By experiment, one obtains for P (α-white) a melting point of 44 °C.
Measurements on Yb2O3 yield a melting point of 2440 °C.
By experiment, one obtains for YBr3 (R-3, FeCl3 type) a melting point of 904 °C.
Measurements on InSnCo3S2 (rhombohedral) yield a melting point of 890 °C.
By experiment, one obtains for K2Hg3Sn2S8 (incongruent, approximate) a melting point of 545 °C.
Measurements on KGaSnSe4 (congruent) yield a melting point of 746 °C.
By experiment, one obtains for Mg2Al4Si5O18 (Cccm, α-cordierite) a melting point of 1460 °C.
By experiment, one obtains for Ni a melting point of 1440 °C.
Measurements on TiB yield a melting point of 2200 °C.
By experiment, one obtains for SiB6 a melting point of 1950 °C.
By experiment, one obtains for Ta (bcc, approximate) a melting point of 2990 °C.
Measurements on Yb4Si3O12 yield a melting point of 1950 °C.